Measured properties

compound & method & reflectance [%] \\
\hline
AgPb3MnSb5S12 (at 640 nm, uchucchacuaite, R2, higher of two polarisations) & experiment & 42 \\
AuAgTe4 (at 600 nm, sylvanite, minimum) & experiment & 51 \\
Ti (polycrystal, at 476.9 nm) & experiment & 46 \\
Pt (at 1500 nm) & experiment & 78 \\